Measured properties

Ba3ZnTa2O9 (perovskite, 298 K) by measurement -> static permittivity 30
KCl (table mostly at 300 K) by measurement -> static permittivity 4.85
Sr0.48Ba0.52Nb2O6 (ceramic, tungsten bronze, at 400 Hz, sol-gel fiber fired at 800 °C, 298 K) by measurement -> static permittivity 450
BaTiO3 (ceramic, tetragonal, poled, along poling axis, constant stress (free), 298 K) by measurement -> static permittivity 1680
PbSc0.5Ta0.5O3 (film, sputtered on Si, at 1 kHz, under 10 V/um bias, approximate, 323 K) by measurement -> static permittivity 600
ZnSe (F-43m, zincblende) by measurement -> static permittivity 8.6
GdScO3 (orthorhombic, along c) by measurement -> static permittivity 30
BeO (99.5% pure) by measurement -> static permittivity 6.7
Pb(Mg0.2167Nb0.4333Ti0.35)O3 (ceramic, perovskite, poled ceramic, along poling axis, constant stress, along c, 298 K) by measurement -> static permittivity 3270
KH2PO4 (point group -42m, along c, 298 K) by measurement -> static permittivity 20
Mg1.93Ca0.07SiO4 (ceramic, microwave frequency) by measurement -> static permittivity 6.87
LiNbO3 (unclamped, along c) by measurement -> static permittivity 26
Ba2NaNb5O15 (clamped (constant strain), along c, 298 K) by measurement -> static permittivity 33
Te (trigonal) by measurement -> static permittivity 39.5
Lu2O3 (gate dielectric) by measurement -> static permittivity 14
CdS by measurement -> static permittivity 8.4